Reported measurements

compound	heat capacity (measured) [J/(mol K)]
FeS (α, 298 K)	50.54
Zn (P63/mmc, hcp)	25.47
CuO (C2/c, 298 K)	42.3
AlN (P63mc, wurtzite)	29.8
Tb (298 K)	27.3
BeSO4 (298 K)	85.69
Ag2Se (polycrystal, 300 K)	79.2
HgO (red, 298 K)	46